Measured properties

[experimental] PbFe0.5Ta0.5O3 (with weak ferromagnetism around 10 K, B-site disordered): magnetic order = antiferromagnetic
[experimental] MnO (rock-salt (B1), rhombohedrally distorted below Néel temperature, type II ordering): magnetic order = antiferromagnetic
[experimental] USeTe (Pnma, PbCl2 type): magnetic order = ferromagnetic
[experimental] MnAl0.45Fe0.55F5: magnetic order = ferrimagnetic
[experimental] CoAl2O4: magnetic order = antiferromagnetic
[experimental] V2O3 (monoclinic, insulating phase below about 155 K): magnetic order = antiferromagnetic
[experimental] Tb (helimagnetic between 220 and 230 K): magnetic order = ferromagnetic
[experimental] PrBa2Cu3O6.5 (Pr sublattice, approximate oxygen content): magnetic order = antiferromagnetic
[experimental] La0.65Pb0.35MnO3 (Pm-3m, film, cubic perovskite): magnetic order = ferromagnetic
[experimental] Th6Mn23H23: magnetic order = ferromagnetic
[experimental] RuMnGa (F-43m, C1_b half-Heusler): magnetic order = ferromagnetic
[experimental] MnAlGe (Cu2Sb type): magnetic order = ferromagnetic